Reported measurements

By experiment, one obtains for SiC (approximate, 200 K) a thermal conductivity of 950 W/(m K).
By experiment, one obtains for B4C (rhombohedral) a thermal conductivity of 27.63 W/(m K).
By experiment, one obtains for Te (in the basal plane) a thermal conductivity of 2 W/(m K).
By experiment, one obtains for Cu (291 K) a thermal conductivity of 414 W/(m K).